Experimental results

compound, source, density [g/cm³]
"(NH4)4Mn9B2(OH)2(HPO4)4(PO4)6 (monoclinic, calculated from X-ray cell, 173 K)", experimental, 2.971
"AgSbS2 (Cc, miargyrite, calculated from X-ray cell)", experimental, 5.29
"TlGaSnSe4 (cubic, X-ray density)", experimental, 5.77
"AlTaO4 (Pbcn, alumotantite)", experimental, 7.47
"NdN (cubic, theoretical density)", experimental, 7.69
"FeAsS (arsenopyrite, calculated from measured cell)", experimental, 6.28
"HfSiO4 (I41/amd, hafnon, calculated from X-ray cell, synthetic)", experimental, 6.97
PbCrO4, experimental, 6.1